composition, source, thermal conductivity [W/(m K)]
(Hf0.25Zr0.25Ce0.25)(Y0.125Ca0.125)O2, experimental, 1.1
Al2O3 (approximate value), experimental, 30